Table 5. Band-gap energy of some solids
Material	$E_g$ (eV)
Al	0
Ta2Al	0